Measured properties

- Ge (acceptor, for In): defect level above the valence band (measured) 0.0112 eV
- GaP (acceptor, neutral 3d7 state, approximate, for Ni): defect level above the valence band (measured) 0.5 eV